Values from experiment

| formula | unit cell, experimental |
|---|---|
| Mn (β, cP20) | a = 6.31 Å |
| CdCr2O4 (Fd-3m, spinel) | a = 8.57 Å |
| Ce0.71Sm0.29O1.855 (Fm-3m, powder, fluorite) | a = 5.44 Å |
| UO3 (Pm-3m, δ, ReO3 type) | a = 4.16 Å |
| Na2CO3(H2O)7 | a = 14.48 Å, b = 19.5 Å, c = 7.02 Å |
| FePO4(H2O)2 (metastrengite) | a = 5.29 Å, b = 9.77 Å, c = 8.73 Å |
| CaTiO3 (orthorhombic, Pbnm setting) | a = 5.38 Å, b = 5.44 Å, c = 7.64 Å |
| Sc0.13Mn0.87B2 (P6/mmm, 298 K) | a = 3.02 Å, c = 3.04 Å |
| GdPt (FeB type (B27)) | a = 7.16 Å, b = 4.46 Å, c = 5.57 Å |
| MgAl2O4 | a = 8.06 Å |
| ZrRuSi (P-62m, Fe2P type, 298 K) | a = 6.68 Å, c = 3.67 Å |
| La0.968Mn0.968O3 (R-3c, rhombohedral perovskite, 300 K) | a = 5.53 Å, c = 13.34 Å |